SiC (P63mc, film, 6H, boron-related deep centre, for B) | experimental | defect level above the valence band 0.58 eV
InP (acceptor, neutral/Co2+, for Co) | experimental | defect level above the valence band 0.32 eV